Nd2Ni2Ga (Mo2NiB2 type) | lab-measured | unit cell a = 5.483 Å, b = 8.463 Å, c = 4.265 Å
Tl2BaFe(NO2)6 (cubic) | lab-measured | unit cell a = 10.55 Å